Table 8. Band gap of some solids
Material	$E_g$ (eV)
manganese monosilicide	0
Tl2Mn2O7	1.6